Tl2SnTe5 is known to have a band gap of approximately 0.25 eV. Tl2CdGeSe4 is a semiconductor whose band gap is 1.71 eV.